When MnO2 (P42/mnm, rutile (β), proper screw spin structure along c) is measured, the magnetic order is antiferromagnetic.